Reported measurements

- Au: heat of fusion (experimental) 12 kJ/mol
- P (white): heat of fusion (experimental) 0.63 kJ/mol